Values from experiment

Fe3C (cementite, given as specific gravity) | experimental | density 7.82 g/cm³